## Fe0.72Pt0.28 (Fm-3m, disordered fcc (A1))
Measured results
Curie temperature: 371 K

## Ni2MnGa0.84Al0.16 (Fm-3m, L2_1, annealed at 673 K, approximate value)
Measured results
Curie temperature: 380 K

## Tb (α′)
Measured results
Curie temperature: 219.5 K

## Dy (ferromagnetic to antiferromagnetic transition)
Measured results
Curie temperature: 88 K